Si (n-type, with Pb, 300 K) by measurement -> Schottky barrier for electrons 0.6 eV
Si (n-type, (111) and (100) faces, with Ag) by measurement -> Schottky barrier for electrons 0.67 eV
Si (n-type Si, with VSi2) by measurement -> Schottky barrier for electrons 0.54 eV
Si (n-type; average where reported values spread, with Pb, 300 K) by measurement -> Schottky barrier for electrons 0.79 eV
InP (n-type, bromine-methanol etched surface, with Au) by measurement -> Schottky barrier for electrons 0.4 eV
GaAs ((100) face, n-type, sulfur-passivated surface, apparent barrier, degraded by annealing above 350 C, with RuO2, 298 K) by measurement -> Schottky barrier for electrons 0.71 eV
ZnS (n-type; average where reported values spread, with Au, 300 K) by measurement -> Schottky barrier for electrons 2.2 eV
Si ((111) face, Pb on Si(111) (root3 x root3)R30 surface, with Pb) by measurement -> Schottky barrier for electrons 0.9 eV
Si (n-type; contact is a silicide of the listed metal, with Ir) by measurement -> Schottky barrier for electrons 0.93 eV
GaAs ((-1-1-1) face, n-type, CE surface, with Au, 300 K) by measurement -> Schottky barrier for electrons 0.93 eV
SiC (F-43m, 3C, n-type, before barrier increase on sintering, with Pt) by measurement -> Schottky barrier for electrons 0.95 eV
ZnO (nanorods 300-450 nm diameter, n-type, ideality factor 4.3, with Au, 298 K) by measurement -> Schottky barrier for electrons 0.62 eV
GaAs (with Al, 300 K) by measurement -> Schottky barrier for electrons 0.8 eV
Si (n-type, approximate value, with CoSi) by measurement -> Schottky barrier for electrons 0.68 eV
Si ((111) face, n-type, no intentional heat treatment, interface may contain Pd2Si, with Pd) by measurement -> Schottky barrier for electrons 0.76 eV
Si (n-type, with Ti) by measurement -> Schottky barrier for electrons 0.51 eV
GaAs ((110) face, n-type, chemically etched surface, with Ca, 300 K) by measurement -> Schottky barrier for electrons 0.57 eV
GaAs ((110) face, n-type, air-cleaved, as-deposited, with Al) by measurement -> Schottky barrier for electrons 0.76 eV
TiO2 (initial value in air, before hydrogen exposure, with Pd) by measurement -> Schottky barrier for electrons 0.67 eV
Ga2O3 (C2/m, β, n-type, e-beam evaporated contact, ideality factor 1.45, with Ir) by measurement -> Schottky barrier for electrons 1.3 eV
Si ((111) face, type B epitaxial interface (180° rotation), with NiSi2) by measurement -> Schottky barrier for electrons 0.79 eV
ZnO ((0001) face, hydrogen peroxide treated, ideality factor 1.15, with Au) by measurement -> Schottky barrier for electrons 0.63 eV
Ge (effective barrier, lowered by As implantation after germanidation and segregation anneal, with NiGe) by measurement -> Schottky barrier for electrons 0.14 eV
SiC (P63mc, 6H, n-type, with Co) by measurement -> Schottky barrier for electrons 0.79 eV
GaAs ((100) face, thin native oxide at interface, with Au) by measurement -> Schottky barrier for electrons 0.9 eV